Measured properties

When Sb2O3 (orthorhombic, 298 K) is measured, the heat capacity is 101.3 J/(mol K). When CaHPO4(H2O)2 (298 K) is measured, the heat capacity is 196.9 J/(mol K). Researchers measured Rb2Se (298.15 K) and found that its heat capacity is 74.7 J/(mol K). When Pd (fcc) is measured, the heat capacity is 26.02 J/(mol K). Researchers measured CuFeS2 (I-42d, chalcopyrite, 303 K) and found that its heat capacity is 100 J/(mol K). Researchers measured C (graphite, 298 K) and found that its heat capacity is 8.66 J/(mol K). Researchers measured Cd and found that its heat capacity is 26.36 J/(mol K). When Si3N4 (ceramic, hot-pressed, fully dense) is measured, the heat capacity is 98 J/(mol K). Researchers measured Al2O3 (sapphire, 300 K) and found that its heat capacity is 78 J/(mol K). When Nb (mean over the range, 273 to 373 K) is measured, the heat capacity is 24.9 J/(mol K). When Fe2O3 (haematite, 298 K) is measured, the heat capacity is 103.85 J/(mol K). When Pt (Fm-3m, fcc, 293 K) is measured, the heat capacity is 26 J/(mol K). When In (face-centered tetragonal, 298 K) is measured, the heat capacity is 26.8 J/(mol K). When Ga2O3 (β, Sn-doped, 298 K) is measured, the heat capacity is 93.5 J/(mol K). When CdSO4 is measured, the heat capacity is 100.4 J/(mol K). When Sn (I41/amd, β (white tin, tetragonal), 298 K) is measured, the heat capacity is 27 J/(mol K). Researchers measured RbI (298 K) and found that its heat capacity is 53.2 J/(mol K). Researchers measured UO2Cl2 (Pnma, 298.15 K) and found that its heat capacity is 107.9 J/(mol K). When CuO is measured, the heat capacity is 42.4 J/(mol K). When Li (bcc, 293 K) is measured, the heat capacity is 23.03 J/(mol K). When Rh2O3 (298 K) is measured, the heat capacity is 104 J/(mol K). When Eu (bcc, 298 K) is measured, the heat capacity is 26.7 J/(mol K). Researchers measured PbO (yellow, 298.15 K) and found that its heat capacity is 46.2 J/(mol K). Researchers measured SiC (300 K) and found that its heat capacity is 27.1 J/(mol K). When NaBF4 (298 K) is measured, the heat capacity is 120.3 J/(mol K). Researchers measured Re (P63/mmc, hcp, 298.15 K) and found that its heat capacity is 25.31 J/(mol K). When ZnS (298 K) is measured, the heat capacity is 45.4 J/(mol K). When CaSe (Fm-3m, B1, 298.15 K) is measured, the heat capacity is 48.1 J/(mol K). Researchers measured Ag (polycrystal, as-cast) and found that its heat capacity is 25 J/(mol K). Researchers measured KCl (Fm-3m, cubic) and found that its heat capacity is 51.72 J/(mol K). When Pt (288 to 373 K) is measured, the heat capacity is 26.3 J/(mol K). When Bi (mean over range, 273 to 373 K) is measured, the heat capacity is 26.9 J/(mol K).